Ge | lab-measured | Young's modulus 130 GPa
Ag (polycrystal, hard-drawn, approximate, 298 K) | lab-measured | Young's modulus 77 GPa
SiC (ceramic, sintered, 1754 K) | lab-measured | Young's modulus 372 GPa
Cr3C2 (ceramic, 298 K) | lab-measured | Young's modulus 385 GPa
Si3N4 (ceramic, pressureless sintered, some pores) | lab-measured | Young's modulus 270 GPa
Cu3Sn | lab-measured | Young's modulus 134.2 GPa
Cu (oxygen-free, hardened) | lab-measured | Young's modulus 120 GPa
SiC (ceramic, about 98% pure) | lab-measured | Young's modulus 400 GPa
Zr (P63/mmc, hcp α, along a) | lab-measured | Young's modulus 99 GPa
SiC (ceramic, α, sintered with B and C additives, about 98% dense) | lab-measured | Young's modulus 410 GPa
Nb (Im-3m, polycrystal, bcc, recrystallised sheet, 583 K) | lab-measured | Young's modulus 119 GPa
SiC (ceramic, hot-pressed, density 3.20 g/cm3) | lab-measured | Young's modulus 450 GPa